Measured properties

| compound | hole mass [m_e], experimental |
|---|---|
| GaAs (F-43m, zincblende, along [111], light holes) | 0.08 |
| Ge | 0.4 |